Laboratory data

composition, source, density [g/cm³]
"Hg2SnSe4 (I-4, thiogallate (defect chalcopyrite))", lab-measured, 7.03
"Ba0.9La0.12TiO3.08 (powder, perovskite, La-doped, cation-deficient)", lab-measured, 5.99
SrCrO4 (288 to 298 K), lab-measured, 3.89
"Ru (P63/mmc, hcp)", lab-measured, 12.1